PrCoO3 (powder, fit above 700 K) | measured | Curie-Weiss temperature -524 K
CuSO4(H2O)5 | measured | Curie-Weiss temperature -0.6 K
EuFe4Al8 (I4/mmm, ThMn12 type) | measured | Curie-Weiss temperature -148 K
(Rh0.7Pd0.3)0.99Fe0.01 (Fm-3m, fcc, matrix susceptibility subtracted) | measured | Curie-Weiss temperature -2 K
GdP | measured | Curie-Weiss temperature 2 K
CsNiF3 | measured | Curie-Weiss temperature 20 K
Zn0.999981Mn0.000019 (polycrystal, 19 ppm Mn, annealed up to 400 C, fit 2.7-25 K) | measured | Curie-Weiss temperature -6 K
Pr0.6Dy0.4Al2 | measured | Curie-Weiss temperature 22 K